Laboratory data

Experiments find that AgPb3MnSb5S12 (uchucchacuaite, monoclinic, first sample, calculated from X-ray cell) has a density of 5.487 g/cm³.

Experiment gives Pr2Pb(SiSe4)2 (trigonal, calculated from X-ray cell) a density of 5.603 g/cm³.